SiO2 (at 589 nm, quartz, uniaxial crystal) by measurement -> refractive index 1.544
(CaSO4)2(H2O) (at 589 nm, hexagonal-R, soluble-anhydrite type, artificial, along c) by measurement -> refractive index 1.586
LiF (at 405 nm, 293 K) by measurement -> refractive index 1.3985
Cu2(OH)3Cl (at 535 nm, atacamite, middle principal value) by measurement -> refractive index 1.861
BaAl2Si2O8 (at 535 nm, paracelsian, least principal value) by measurement -> refractive index 1.5734
Ca4.981Fe0.930Mn0.123Si5.985O18 (at 589 nm, ferrobustamite, least principal value) by measurement -> refractive index 1.64
CaMg0.7Fe0.3(SiO3)2 (at 589 nm, salite (monoclinic pyroxene), greatest principal value) by measurement -> refractive index 1.714
CaAl2O4 (at 589 nm, monoclinic, greatest principal value) by measurement -> refractive index 1.663
H2KFe(PO4)2(H2O)1 (at 589 nm, least principal value) by measurement -> refractive index 1.592
MnCa6(Be2OOH)2(Si3O10)2 (at 589 nm, harstigite, least principal value) by measurement -> refractive index 1.678
Si (Fd-3m, diamond, near band gap wavelength) by measurement -> refractive index 3.5
Al0.1Ga0.9N (P63mc, film, at 370 nm, wurtzite, in the basal plane) by measurement -> refractive index 2.54